Experimental results

- BaTiO3 (Pm-3m, cubic perovskite, for Ti-O, 474 K): bond length (experimental) 2 Å
- SiO2 (amorphous, for Si-O, 298 K): bond length (experimental) 1.6 Å
- LiNH2 (I-4, tetragonal, for N-H): bond length (experimental) 0.94 Å
- LaOAgS (P4/nmm, for La-S): bond length (experimental) 3.3 Å
- Lu (for Lu-Lu): bond length (experimental) 3.4 Å
- GdN (Fm-3m, NaCl type, for Gd-N): bond length (experimental) 2.5 Å
- BaTe (Fm-3m, NaCl type, for Ba-Te): bond length (experimental) 3.5 Å
- NI3(NH3) (N to chain-bridging I in NI4 tetrahedra, for N-I): bond length (experimental) 2.3 Å